Experimental results

In the laboratory, UN (Fm-3m, rock salt) shows a melting point of 2762 °C.
According to lab measurements, TiAu (Pm-3m, γ, CsCl type, congruent) has a melting point of 1495 °C.
In the laboratory, SiO2 (β) shows a melting point of 1723 °C.
In the laboratory, MgGeO3 shows a melting point of 1700 °C.
In the laboratory, Zr5Ge3 shows a melting point of 2330 °C.
According to lab measurements, N2H6SO4 has a melting point of 254 °C.
In the laboratory, Hg3TeCl4 (orthorhombic, incongruent) shows a melting point of 312 °C.
According to lab measurements, Sn (white) has a melting point of 228 °C.
In the laboratory, Mo3C2 (Fm-3m, α (NaCl type), incongruent, peritectic; carbon-deficient MoC1-x near 40 at.% C) shows a melting point of 2560 °C.
In the laboratory, CoCl2 shows a melting point of 710 °C.
According to lab measurements, WC has a melting point of 2755 °C.
According to lab measurements, CuS (covellite, incongruent, to digenite and sulfur melt) has a melting point of 507 °C.
According to lab measurements, FeF2 has a melting point of 1102 °C.
In the laboratory, Na2SeO4 shows a melting point of 730 °C.
According to lab measurements, CrCl3 (vapour pressure above 1 atm) has a melting point of 1152 °C.
According to lab measurements, PbTeO3 (congruent) has a melting point of 565 °C.
In the laboratory, Bi shows a melting point of 267 °C.
In the laboratory, Au0.748Pt0.252 shows a melting point of 1220 °C.
According to lab measurements, F2 (solid) has a melting point of -219.76 °C.
In the laboratory, Cu2FeSiS4 (congruent) shows a melting point of 1002 °C.
In the laboratory, VC0.88 shows a melting point of 2650 °C.
In the laboratory, Sr3(AsO4)2 shows a melting point of 1635 °C.
According to lab measurements, SrZrO3 (in air) has a melting point of 2646 °C.
In the laboratory, WOF4 shows a melting point of 101 °C.